Bi2O2(OH)(NO3)
Band-gap energy: 3.24 eV

GaN
Band-gap energy: 3.4 eV